Values from experiment

In the laboratory, TlBa2CaCu2O7 (approximate) shows a superconducting temperature of 103 K. In the laboratory, ThRu2 (Fd-3m, C15) shows a superconducting temperature of 3.5 K. In the laboratory, Cd (hexagonal) shows a superconducting temperature of 0.54 K. In the laboratory, Zr shows a superconducting temperature of 0.75 K. In the laboratory, NbSe2 shows a superconducting temperature of 7.2 K. According to lab measurements, Nb3Ge (Pm-3n, A15, crystalline) has a superconducting temperature of 21.8 K. According to lab measurements, La1.7Bi0.1Sr0.2CuO4 (ceramic, approximate, resistive midpoint, quenched in air from 1000 C, nominal oxygen content) has a superconducting temperature of 42 K. In the laboratory, Nb3Ge (Pm-3n, film, A15, as-grown, undamaged) shows a superconducting temperature of 22 K. In the laboratory, Nb0.75V0.25 shows a superconducting temperature of 4.7 K. According to lab measurements, RuTi (Pm-3m, B2) has a superconducting temperature of 1.07 K. In the laboratory, Rh3Y (P63/mmc, CeNi3 type) shows a superconducting temperature of 1.07 K. In the laboratory, UPd2Al3 (approximate) shows a superconducting temperature of 2 K. In the laboratory, MoC (Fm-3m, sodium chloride) shows a superconducting temperature of 11.3 K. According to lab measurements, Ir3Y (D10_2-hR13 (Be3Nb type)) has a superconducting temperature of 3.5 K. In the laboratory, GeTe (6.4e+21 carriers per cm³, Ag-doped) shows a superconducting temperature of 0.41 K. According to lab measurements, YBa2Cu3O6.6 (powder, orthorhombic, at least 90% orthorhombic by volume) has a superconducting temperature of 47 K.